Laboratory data

As measured, Na5Zr2F13 (incongruent) is found to have a melting point of 635 °C.
As measured, TlZnSO4Cl is found to have a melting point of 440 °C.